- W (1500 K): thermal conductivity (experimental) 106 W/(m K)
- Cr (293 K): thermal conductivity (experimental) 87 W/(m K)
- ThO2 (373 K): thermal conductivity (experimental) 10 W/(m K)
- KNO3 (sample pressed at 8000 atm, 83 K): thermal conductivity (experimental) 1.7 W/(m K)
- Ca9Co12O28 (ceramic, 700 K): thermal conductivity (experimental) 1.73 W/(m K)
- CuSO4(H2O)5 (chalcanthite, crystal orientation unknown, 273 K): thermal conductivity (experimental) 2.26 W/(m K)
- SiO2 (amorphous, fused silica, mean over temperature range, 273 to 1273 K): thermal conductivity (experimental) 2 W/(m K)
- KY(WO4)2 (undoped, 298 K): thermal conductivity (experimental) 3.3 W/(m K)
- AlN (ceramic, sintered, density 3.3 g/cm3, 298 K): thermal conductivity (experimental) 135 W/(m K)
- In (273 K): thermal conductivity (experimental) 87 W/(m K)
- BeO (ceramic, 1273 K): thermal conductivity (experimental) 18 W/(m K)
- SiC (ceramic, hot pressed): thermal conductivity (experimental) 100 W/(m K)
- Au (Fm-3m, fcc): thermal conductivity (experimental) 289 W/(m K)
- ZrO2 (2033 K): thermal conductivity (experimental) 1.7 W/(m K)
- MgO (periclase, 366 K): thermal conductivity (experimental) 38.9 W/(m K)
- Ir (1500 K): thermal conductivity (experimental) 116.7 W/(m K)
- BAs (high-quality mm-sized crystals, 298 K): thermal conductivity (experimental) 1300 W/(m K)
- KF (sample pressed at 8000 atm, 83 K): thermal conductivity (experimental) 23.4 W/(m K)
- Mg0.98Fe0.02SiO3 (polycrystal, enstatite, mineral aggregate, average over orientations, 298 K): thermal conductivity (experimental) 4.34 W/(m K)
- Re (1000 K): thermal conductivity (experimental) 44.7 W/(m K)
- U (orthorhombic, 300 K): thermal conductivity (experimental) 27.5 W/(m K)